{"formula": "ZnSnP2 (I-42d, chalcopyrite, 300 K)", "source": "measured", "spin-orbit splitting of the valence band [eV]": 0.09}
{"formula": "Sn (alpha)", "source": "measured", "spin-orbit splitting of the valence band [eV]": 0.8}
{"formula": "Mg2Ge (Fm-3m, antifluorite, p-type)", "source": "measured", "spin-orbit splitting of the valence band [eV]": 0.2}
{"formula": "CuInSe2 (I-42d, chalcopyrite, from interband transitions, quasi-cubic model, 77 K)", "source": "measured", "spin-orbit splitting of the valence band [eV]": 0.23}